Measured properties

- FeSi (P213, FeSi type (B20)): unit cell (measured) a = 4.476 Å
- La2O2Bi3Ag0.5Sn0.5S6 (nominal composition): unit cell (measured) c = 19.458 Å
- KN2H3BH3 (298 K): unit cell (measured) a = 6.721 Å, b = 5.893 Å, c = 5.778 Å
- Sm3B3N6 (trigonal): unit cell (measured) c = 6.85 Å
- Cu3AsS4 (I-42m): unit cell (measured) a = 5.289 Å
- RbH2AsO4 (at the phase transition temperature, 110 K): unit cell (measured) a = 7.773 Å, c = 7.402 Å
- NiCoTiO4 (Fd-3m, spinel): unit cell (measured) a = 8.42 Å
- SrSO4 (celestite (barite type), 299 K): unit cell (measured) a = 8.359 Å, b = 5.352 Å, c = 6.866 Å
- FeO (Fm-3m, rock salt, 160 K): unit cell (measured) a = 4.292 Å
- Ca3Li0.50Nb2.0Ga2.5O12 (Ia-3d, garnet, composition is that of the melt): unit cell (measured) a = 12.542 Å
- Co2C (CaCl2 type (C35)): unit cell (measured) a = 2.88 Å, b = 4.45 Å, c = 4.36 Å
- Cu2Dy2O5 (powder, orthorhombic indexing, short axis c'): unit cell (measured) c = 3.521 Å